Cr7C3 is a metal, with no band gap. The band gap of Ti3GeC2 is 0 eV, as it is metallic. Ce2C3 is a metal, with no band gap. Nb2CCl2 is metallic, so its band gap is 0 eV.